Task: give the experimental result for FeF2 (rutile, to distorted fluorite, cubic; approximate, 298 K).
Answer: transition pressure 45 kbar